{"formula": "SiO2 (amorphous, fibers)", "source": "measured", "linear thermal expansion coefficient [10⁻⁶/K]": 0.55}
{"formula": "Sc (800 K)", "source": "measured", "linear thermal expansion coefficient [10⁻⁶/K]": 12}
{"formula": "Mg2Al4Si5O18 (ceramic, cordierite, bulk density 2.3 g/cm3, 0-1% water absorption, 298 to 973 K)", "source": "measured", "linear thermal expansion coefficient [10⁻⁶/K]": 3.3}
{"formula": "AgI (hexagonal, along c)", "source": "measured", "linear thermal expansion coefficient [10⁻⁶/K]": -4}
{"formula": "BaPrCo1.5Fe0.5O6 (double perovskite, oxygen-deficient (O6-delta), wide-range average, may include chemical expansion, 293 to 1073 K)", "source": "measured", "linear thermal expansion coefficient [10⁻⁶/K]": 26}
{"formula": "Ta (99.5% purity)", "source": "measured", "linear thermal expansion coefficient [10⁻⁶/K]": 6.5}
{"formula": "NaCl (75 K)", "source": "measured", "linear thermal expansion coefficient [10⁻⁶/K]": 19}
{"formula": "U (α, along [010], 298 to 923 K)", "source": "measured", "linear thermal expansion coefficient [10⁻⁶/K]": -9.3}
{"formula": "BeO (ceramic, 99.5% pure substrate, density 2.88 g/cm3, 298 to 973 K)", "source": "measured", "linear thermal expansion coefficient [10⁻⁶/K]": 8.4}
{"formula": "SiO2 (amorphous, mean over range, 273 to 373 K)", "source": "measured", "linear thermal expansion coefficient [10⁻⁶/K]": 0.55}
{"formula": "Rh (1600 K)", "source": "measured", "linear thermal expansion coefficient [10⁻⁶/K]": 15}
{"formula": "Ta5Si3 (along a, 293 to 1273 K)", "source": "measured", "linear thermal expansion coefficient [10⁻⁶/K]": 5.5}
{"formula": "Mg (P63/mmc, polycrystal, hcp, 298 K)", "source": "measured", "linear thermal expansion coefficient [10⁻⁶/K]": 25}
{"formula": "Al2O3 (R-3c, sapphire, in the basal plane, 293 K)", "source": "measured", "linear thermal expansion coefficient [10⁻⁶/K]": 4.5}
{"formula": "Sb", "source": "measured", "linear thermal expansion coefficient [10⁻⁶/K]": 11}
{"formula": "Ag2Al (powder, along a, 298 K)", "source": "measured", "linear thermal expansion coefficient [10⁻⁶/K]": 24}